Values from experiment

[lab-measured] SnO2 (P42/mnm, cassiterite, specific gravity of mineral): density = 7 g/cm³
[lab-measured] PtSb2 (Pa-3, geversite, pyrite type): density = 11 g/cm³
[lab-measured] SiO2 (quartz, specific gravity): density = 2.7 g/cm³
[lab-measured] Nd2Si2O7 (P212121, orthorhombic P212121, directly measured density): density = 5 g/cm³
[lab-measured] LuB6 (Pm-3m, cubic, CsCl type): density = 5.8 g/cm³
[lab-measured] Pb(SbS2)2 (zinckenite, natural mineral, specific gravity): density = 5.2 g/cm³
[lab-measured] MnSc2S4 (Fd-3m, spinel, X-ray density): density = 3 g/cm³
[lab-measured] Ca6Si6O17(OH)2 (P2/c, xonotlite, from X-ray cell): density = 2.7 g/cm³
[lab-measured] MgB2 (P6/mmm, AlB2 type, theoretical density): density = 2.5 g/cm³
[lab-measured] Ca(UO2)2(SiO3(OH))2(H2O)5 (uranophane): density = 3.9 g/cm³
[lab-measured] Au (commercial purity, 298 K): density = 19 g/cm³
[lab-measured] Zn2Ti0.8Zr0.2O4 (α): density = 5.3 g/cm³
[lab-measured] Rb4Th(NCS)8 (298 K): density = 2.5 g/cm³
[lab-measured] KAlSi3O8 (C2/m, orthoclase, from specific gravity): density = 2.5 g/cm³
[lab-measured] Lu (298 K): density = 9.8 g/cm³
[lab-measured] Tl2Mn(SO4)2(H2O)6 (P21/c, Tutton salt (schönite type), 293 K): density = 3.7 g/cm³